According to lab measurements, GaAs0.79Sb0.21 (film, 2.9e+17 carriers per cm³, vapour-grown epitaxial single crystal, 300 K) has a hole mobility of 45 cm²/(V s).
In the laboratory, Ge (lightly doped, 300 K) shows a hole mobility of 1900 cm²/(V s).
In the laboratory, GaP (F-43m, sphalerite, 293 K) shows a hole mobility of 150 cm²/(V s).
In the laboratory, PbS (approximate value, 298 K) shows a hole mobility of 1000 cm²/(V s).
According to lab measurements, GaN (film, 2e+16 carriers per cm³, p-type, Mg-doped, electron-beam irradiated) has a hole mobility of 8 cm²/(V s).
In the laboratory, C (Fd-3m, diamond, natural type IIb, boron-doped, exceptional crystal, 298 K) shows a hole mobility of 2010 cm²/(V s).
According to lab measurements, GaAs (semi-insulating) has a hole mobility of 400 cm²/(V s).
In the laboratory, InSb (impurity-free, nondegenerate, Hall, 300 K) shows a hole mobility of 750 cm²/(V s).
In the laboratory, ZnTe (film, 2.5e+17 carriers per cm³, zincblende, polycrystalline, 1 at.% Cu, annealed 400 C, Hall, 298 K) shows a hole mobility of 21 cm²/(V s).
In the laboratory, ZnSe (1e+10 carriers per cm³, undoped, Se-fired, average over range, Hall, 473 to 673 K) shows a hole mobility of 15 cm²/(V s).
In the laboratory, GaP (relatively pure samples, Hall, 300 K) shows a hole mobility of 140 cm²/(V s).
According to lab measurements, PbTe (4.8e+17 carriers per cm³, p-type, carrier density from 77 K Hall coefficient, Hall, 296 K) has a hole mobility of 864 cm²/(V s).
According to lab measurements, InP (listed as light-hole mobility, 298 K) has a hole mobility of 150 cm²/(V s).
According to lab measurements, Se (amorphous, film, trap-controlled, drift) has a hole mobility of 0.1 cm²/(V s).
According to lab measurements, CuSbS2 (natural crystal, p-type, 295 K) has a hole mobility of 1.2 cm²/(V s).
According to lab measurements, GaAs (2.4e+16 carriers per cm³, p-type, compensated, neutron-transmutation doped, annealed 830 C, Hall, 298 K) has a hole mobility of 341 cm²/(V s).